Cu2ZnSiTe4
Band gap: 1.47 eV

BaZn(TeO3)Cl2
Band gap: 4.48 eV

LaZnAsO
Band gap: 1.5 eV

ZrCo2Zn20
Band gap: 0 eV